LGSe (LiGaSe2) has a wider energy gap (3.57 eV) than Li2CoSnS4 (2.42 eV).

Lithium gallium sulfide is known to have an energy gap of about 4.15 eV.

For BiLi, the energy gap is zero.